Researchers measured BaSr2Mn2Si4O14 (at 589 nm, taikanite, greatest principal value) and found that its refractive index is 1.814.
Researchers measured GaAs (at 300000 nm) and found that its refractive index is 3.6.
Researchers measured KNaFeSi4O10 (P-1, at 589 nm, fenaksite, natural sample, least principal value) and found that its refractive index is 1.541.
When Na3PO4(H2O)7 (at 589 nm, least principal value) is measured, the refractive index is 1.462.
Researchers measured Zr (at 4762 nm) and found that its refractive index is 4.3.
When FeSO4(H2O)5 is measured, the refractive index is 1.53.
When Hg2Cl2 (at 589 nm, in the basal plane) is measured, the refractive index is 1.974.
When Ca4Al2O7(H2O)12 (at 589 nm, least principal value) is measured, the refractive index is 1.506.
When CuFe4(SO4)6(OH)2(H2O)20 (at 589 nm, cuprocopiapite, middle principal value) is measured, the refractive index is 1.575.
When (NH4)6Ce(SO4)5(H2O)3 (at 589 nm, least principal value) is measured, the refractive index is 1.54.
Researchers measured NaNO2 (least principal value) and found that its refractive index is 1.3395.
When Ce2(MoO4)3 (at 570 nm, tetragonal, along c) is measured, the refractive index is 2.0277.
When MgGeO3 (at 589 nm, least principal value) is measured, the refractive index is 1.741.
When SiC (at 495.9 nm, hexagonal, 298 K) is measured, the refractive index is 2.68.
Researchers measured KBr (at 500 nm) and found that its refractive index is 1.568.
When PbSO4 (anglesite, red light, middle principal value) is measured, the refractive index is 1.88.